[measured] SiO2 (α-quartz, 573 K): piezoelectric coefficient d11 = 1.8 pC/N
[measured] SiO2 (P3121, α-quartz): piezoelectric coefficient d11 = -2.2 pC/N
[measured] SiO2 (quartz): piezoelectric coefficient d11 = 2.2 pC/N
[measured] BaMgF4 (isothermal, 293 K): piezoelectric coefficient d11 = 8.1 pC/N